{"formula": "SiC (α, 1773 K)", "source": "experimental", "Young's modulus [GPa]": 275}